{"formula": "NH4MnCl3", "source": "experimental", "Néel temperature [K]": 105}
{"formula": "FeTiO3", "source": "experimental", "Néel temperature [K]": 58}